Na2Fe2Al(PO4)3 (at 589 nm, greatest principal value) was studied experimentally, and its refractive index equals 1.696.
As measured, Pb4(SO4)(CO3)2(OH)2 (P21/c, at 589 nm, leadhillite, greatest principal value) is found to have a refractive index of 2.01.
As measured, (MgSO4)4(H2O)5 (at 589 nm, middle principal value) is found to have a refractive index of 1.53.
As measured, Sb2O3 (orthorhombic, middle principal value) is found to have a refractive index of 2.35.
InP (zincblende) was studied experimentally, and its refractive index equals 3.3.
As measured, Al2O3 (P-4m2, at 589 nm, δ (deltalumite), in the basal plane) is found to have a refractive index of 1.654.
FeAsO4(H2O)2 (at 589 nm, scorodite, natural crystal, Tsumeb, Namibia, greatest principal value) was studied experimentally, and its refractive index equals 1.816.
As measured, (NH4)2B10O16(H2O)5 (at 589 nm, ammonioborite, middle principal value) is found to have a refractive index of 1.487.
As measured, (MgCO3)4Mg(OH)2(H2O)8 (at 589 nm, least principal value) is found to have a refractive index of 1.515.
CeO2 (film, at 550 nm, substrate at 350 C) was studied experimentally, and its refractive index equals 2.42.
CaCuSi4O10 (at 589 nm, tetragonal, along c) was studied experimentally, and its refractive index equals 1.6053.
LiNbO3 (at 1200 nm, in the basal plane) was studied experimentally, and its refractive index equals 2.2407.